Laboratory data

Experiments find that PbS (Fm-3m, at 546 nm, galena, natural mineral, polished section) has a reflectance of 43.8 %.

Experiment gives Sb2S3 (Pnma, at 700 nm, stibnite, R1, lower of the two polarised reflectances) a reflectance of 30.6 %.

Experiments find that V2O3 (R-3c, at 650 nm, karelianite, corundum type, natural mineral with about 4% Fe2O3) has a reflectance of 18.9 %.

Experiment gives C (P63/mmc, at 540 nm, graphite, minimum) a reflectance of 7 %.

Experiment gives Rh (film, at 1710 nm, freshly deposited film, 298 K) a reflectance of 90 %.

Experiment gives V7S8 (P3221, at 650 nm, eliopoulosite, Re' (partly extraordinary), natural, about 6% Ni, Fe, Co, Mo for V) a reflectance of 44.2 %.

Experiments find that Sb2AsS2 (at 580 nm, pääkkönenite, R1, polished section, lower of two polarisations) has a reflectance of 36.7 %.

Experiment gives PbSe (Fm-3m, at 400 nm, clausthalite) a reflectance of 62 %.

Experiment gives GaSb (at 206.6 nm, 300 K) a reflectance of 61 %.

Experiment gives Sb (R-3m, visible light) a reflectance of 75 %.

Experiments find that NiSe (at 700 nm, mäkinenite, R1, polished section) has a reflectance of 60.2 %.

Experiments find that Fe (at 5000 nm, mainly polished surfaces, 298 K) has a reflectance of 90.7 %.

Experiments find that Cu1.80S (at 540 nm, digenite) has a reflectance of 21.6 %.

Experiments find that Si (at 546 nm) has a reflectance of 36.5 %.

Experiments find that PbSe (at 619.9 nm) has a reflectance of 51 %.

Experiments find that Pb9Sb8S21 (semseyite, visible) has a reflectance of 40 %.